TlInTe2's band gap is about 0.86 eV.

Another example is AgTlS2, with a band gap of 1.1 eV.